[measured] Ca10(PO4)6(OH)2 (P63/m, hydroxylapatite, 298 K): heat capacity = 770 J/(mol K)
[measured] Al2O3 (ceramic, 99% alumina ceramic, density 3.83 g/cm3, 300 K): heat capacity = 79 J/(mol K)
[measured] CuSO4(H2O)5 (291 K): heat capacity = 281 J/(mol K)
[measured] MgAl2O4 (Fd-3m, ceramic, spinel): heat capacity = 114 J/(mol K)
[measured] Si3N4 (ceramic, bearing-grade ceramic): heat capacity = 100 J/(mol K)
[measured] Ni (approximate value, 294 K): heat capacity = 25.8 J/(mol K)
[measured] Au (approximate value, 294 K): heat capacity = 25 J/(mol K)
[measured] Cu (polycrystal, oxygen-free copper, 99.9%, typical wrought): heat capacity = 24.5 J/(mol K)
[measured] ThOS (P4/nmm, PbFCl type, 298.15 K): heat capacity = 67.25 J/(mol K)
[measured] Cd (mean over 0-100 C, 273 to 373 K): heat capacity = 25.9 J/(mol K)
[measured] SbI3 (solid): heat capacity = 96 J/(mol K)
[measured] PbCO3 (cerussite, 298 K): heat capacity = 87.4 J/(mol K)